formula & method & elastic constant C44 [GPa] \\
\hline
Sc (hexagonal, 298 K) & experiment & 28 \\
NaNO2 (orthorhombic) & experiment & 12 \\
KCl & experiment & 6.3 \\
Ho (hexagonal, 298 K) & experiment & 26 \\
MgO (Fm-3m, NaCl type) & experiment & 151 \\
CdS (P63mc, wurtzite, 300 K) & experiment & 15 \\
ZnS (zinc blende, 298 K) & experiment & 41 \\
NaI (Fm-3m, NaCl type, adiabatic, 298 K) & experiment & 7.4 \\
Ti0.706V0.294 (β) & experiment & 40 \\
TiO2 (P42/mnm, rutile, 573 K) & experiment & 119 \\
Nb (300 K) & experiment & 29 \\
CaSO4(H2O)2 & experiment & 9.1 \\
RbC24 (stage-2 graphite intercalation compound, 295 K) & experiment & 0.44 \\
RbH2PO4 (I-42d, tetragonal, 293 K) & experiment & 10 \\
AlSb (cubic) & experiment & 41 \\
Ti0.728Nb0.233Zr0.019Ta0.007O0.013 (Im-3m, β (bcc)) & experiment & 34 \\
RbMnF3 (adiabatic, 298 K) & experiment & 32 \\
MgAl2O4 (Fd-3m, spinel, 298 K) & experiment & 154 \\
V (Im-3m, bcc, 300 K) & experiment & 43 \\
Rb (Im-3m, bcc, 298 K) & experiment & 1.7 \\
PbTe (cubic, 303.2 K) & experiment & 13 \\
Fe3O4 (Fd-3m, magnetite, spinel, 298 K) & experiment & 99 \\
Na (80 K) & experiment & 5.9 \\
Fe0.728Ga0.272 & experiment & 135 \\